[experimental] GaAs ((100) face, 3e+15 carriers per cm³, n-type, MBE-grown, three-monolayer Ga interlayer between Sb and GaAs, with Sb): Schottky barrier for electrons = 1 eV
[experimental] Si (n-type, with PtSi): Schottky barrier for electrons = 0.87 eV